Reported measurements

compound, source, bond length [Å]
"MnCr2O4 (Fd-3m, spinel, for Cr-O)", experimental, 2
"NaBO2 (longer of two distinct B-O distances in B3O6 ring anion, for B-O)", experimental, 1.4
"Th0.9Ge2 (oC12, for Ge-Ge)", experimental, 2.6
"LiCl (face-centered cubic alkali halide, for Li-Cl)", experimental, 2.6
"Ba3Si4Nb6O26 (P-62m, for Ba-O)", experimental, 2.9
"MnCoSi (Pnma, powder, TiNiSi type, d2, one of two nearest Mn-Mn distances, for Mn-Mn, 298 K)", experimental, 3.1
"VTe2 (CdX2 type, for V-Te)", experimental, 2.7
"SiO2 (high cristobalite (cubic, called α in source), high-temperature form, for Si-O)", experimental, 1.6
"Ca12Al14O32H2 (mayenite, cage hydride ion to nearest cation, for Ca-H)", experimental, 2.4
"KAlSi3O8 (sanidine, mean of 9 K-O, for K-O)", experimental, 3
NiBr2(H2O)2 (for Ni-O), experimental, 2
"Al4.8Si1.2O9.6 (Pbam, 2/1-mullite, octahedral Al1-O1, 4 bonds, average structure, for Al-O)", experimental, 1.9
"LiH(HSO4)2(H2SO4)2 (mean S-OH, protonated O, H2SO4 tetrahedra, for S-O)", experimental, 1.5
"BaTaS3 (P63/mmc, hexagonal, BaVS3 type, for Ta-S)", experimental, 2.5
"Cs(XeOF4)3F (Pa-3, for Xe-O)", experimental, 1.7
"Cd3(AsO4)2 (P21/c, graftonite structure, shortest of several distances, for As-O)", experimental, 1.7
"GeO2 (P42/mnm, rutile type, mean over the octahedron, for Ge-O)", experimental, 1.9
"Al2Si4O10(OH)2 (pyrophyllite, mean of tetrahedron, site Si1, for Si-O)", experimental, 1.6
"V7S8 (P3221, eliopoulosite, mean for V2 site, natural sample with minor Ni, Fe, for V-S)", experimental, 2.4
HgO (for Hg-O), experimental, 2
"(NbSe4)10I3 (P4/mcc, tetragonal, shortest of several Nb-Se distances, for Nb-Se)", experimental, 2.6
"BaBe0.75Si1.25 (P6/mmm, AlB2 type, mixed Be/X site, for Be-Si)", experimental, 2.3
"CaAl2Si2O8 (anorthite, mean of four bonds, tetrahedral Al site 0zi0, for Al-O)", experimental, 1.8
"Co2P4O12 (C2/c, powder, mean M-O distance, first of two six-coordinated cation sites, for Co-O)", experimental, 2.1